{"formula": "Os (P63/mmc, A3 (hcp), enthalpy of sublimation at 298 K, 298 K)", "source": "experimental", "cohesive energy [kJ/mol]": 788.3}
{"formula": "Pu (atomization enthalpy at 298 K, 298 K)", "source": "experimental", "cohesive energy [kJ/mol]": 351.9}
{"formula": "W (atomisation enthalpy at 298 K, 298 K)", "source": "experimental", "cohesive energy [kJ/mol]": 850}
{"formula": "Te (trigonal, standard enthalpy of atomisation, 298 K)", "source": "experimental", "cohesive energy [kJ/mol]": 196.7}
{"formula": "S (rhombic, atomisation enthalpy at 298 K, from the element's standard state, 298 K)", "source": "experimental", "cohesive energy [kJ/mol]": 276.98}
{"formula": "In (standard atomisation enthalpy)", "source": "experimental", "cohesive energy [kJ/mol]": 244}
{"formula": "Mo (enthalpy of atomization at 298 K, 298 K)", "source": "experimental", "cohesive energy [kJ/mol]": 659}
{"formula": "Al (fcc, atomization enthalpy at 298 K, 298 K)", "source": "experimental", "cohesive energy [kJ/mol]": 326.4}
{"formula": "Sn (heat of atomization at 298 K, 298 K)", "source": "experimental", "cohesive energy [kJ/mol]": 301}
{"formula": "P (standard enthalpy of atomization at 298 K, 298 K)", "source": "experimental", "cohesive energy [kJ/mol]": 315}
{"formula": "Ce (0 K)", "source": "experimental", "cohesive energy [kJ/mol]": 417}
{"formula": "Os (atomization enthalpy at 298 K, 298 K)", "source": "experimental", "cohesive energy [kJ/mol]": 791}
{"formula": "Tc (sublimation enthalpy)", "source": "experimental", "cohesive energy [kJ/mol]": 678}
{"formula": "Pt (Fm-3m, fcc)", "source": "experimental", "cohesive energy [kJ/mol]": 565.22}
{"formula": "Ge (enthalpy of atomization from standard state, 298 K)", "source": "experimental", "cohesive energy [kJ/mol]": 377}
{"formula": "Be (enthalpy of formation of gaseous atoms at 298 K, 298 K)", "source": "experimental", "cohesive energy [kJ/mol]": 324}
{"formula": "Ti (standard enthalpy of atomization at 298 K, 298 K)", "source": "experimental", "cohesive energy [kJ/mol]": 470}
{"formula": "Co (heat of atomization)", "source": "experimental", "cohesive energy [kJ/mol]": 427}
{"formula": "W (enthalpy of atomisation)", "source": "experimental", "cohesive energy [kJ/mol]": 849.4}
{"formula": "Zn (standard atomisation enthalpy)", "source": "experimental", "cohesive energy [kJ/mol]": 131}
{"formula": "Na (atomization enthalpy)", "source": "experimental", "cohesive energy [kJ/mol]": 110}
{"formula": "Na (sublimation enthalpy)", "source": "experimental", "cohesive energy [kJ/mol]": 108}
{"formula": "Pt (Fm-3m, fcc, standard enthalpy of atomisation, 298 K)", "source": "experimental", "cohesive energy [kJ/mol]": 565.3}
{"formula": "Sb (atomisation enthalpy at 298 K, 298 K)", "source": "experimental", "cohesive energy [kJ/mol]": 262}